Measured properties

- GaS (P63/mmc, β, A1g, Raman-active modes, 293 K): highest zone-centre phonon (measured) 361 cm⁻¹
- PbTiO3 (tetragonal perovskite, LO, A1 mode): highest zone-centre phonon (measured) 794 cm⁻¹
- YNbO4 (M fergusonite (monoclinic), Raman-active modes only): highest zone-centre phonon (measured) 832 cm⁻¹
- LiInCr4O8 (ambient-pressure phase, highest observed Raman mode): highest zone-centre phonon (measured) 739 cm⁻¹
- Ge (Fd-3m, diamond): highest zone-centre phonon (measured) 301 cm⁻¹
- GaN (P63mc, wurtzite, E1 (LO), 298 K): highest zone-centre phonon (measured) 749 cm⁻¹
- ZnO (P63mc, wurtzite, E1(LO) mode): highest zone-centre phonon (measured) 583 cm⁻¹
- MoO3 (b_u Mo-O1 stretch, 298 K): highest zone-centre phonon (measured) 1000 cm⁻¹
- HfS3 (P21/m, ZrSe3 type, Bu mode, S-S pair stretch): highest zone-centre phonon (measured) 525 cm⁻¹
- SiO2 (P3121, α-quartz, A2 LO mode, 298 K): highest zone-centre phonon (measured) 1230 cm⁻¹
- AlN (P63mc, film, wurtzite, E1(LO), heteroepitaxial, residual stress): highest zone-centre phonon (measured) 912 cm⁻¹
- RbMnF3 (Pm-3m, cubic perovskite, LO mode, 300 K): highest zone-centre phonon (measured) 456 cm⁻¹
- ZnGeP2 (I-42d, chalcopyrite, LO, Γ4 mode, 78 K): highest zone-centre phonon (measured) 408 cm⁻¹